Values from experiment

By experiment, one obtains for CuV2O6(H2O)2 a unit cell of a = 5.617 Å, b = 5.595 Å, c = 11.333 Å.
By experiment, one obtains for Ce2Co3Ge5 (U2Co3Si5 type) a unit cell of a = 9.814 Å, b = 11.84 Å, c = 5.862 Å.
By experiment, one obtains for C (P63/mmc, hexagonal diamond, quenched sample) a unit cell of a = 2.52 Å.
Measurements on PdCu (Pm-3m, B2) yield a unit cell of a = 2.96 Å.
Measurements on Sr3Fe2O7 (I4/mmm, Ruddlesden-Popper n=2) yield a unit cell of a = 3.864 Å, c = 20.146 Å.
Measurements on TiGa3 (I4/mmm, TiAl3 type (DO22)) yield a unit cell of a = 3.79 Å.
By experiment, one obtains for UNi5 (cubic) a unit cell of a = 6.783 Å.
By experiment, one obtains for Ag2Te (high-temperature, fcc, 423 K) a unit cell of a = 6.59 Å.